Values from experiment

| compound | quadrupole splitting [mm/s], lab-measured |
|---|---|
| TeF4 (for Te, 80 K) | 6.8 |
| H2Ir(Sn(OH)3)5 (for Sn, 95 K) | 2.23 |
| FeNbO4 (Fe3+ doublet, for Fe, 77 K) | 0.4 |
| Zr3Fe (metastable, unknown structure, site FeI, for Fe, 298 K) | 0.64 |
| FeNb0.4W0.6O4 (Fe2+ doublet, for Fe, 300 K) | 1.59 |
| NaFeF4 (powder, for Fe, 293 K) | 0.69 |
| Fe2O3 (hematite, red pigment in mural fragment, for Fe, 298 K) | 0.2 |
| Ni0.9Fe0.1Te2 (P-3m1, powder, CdI2 type, for Fe, 150 K) | 0.41 |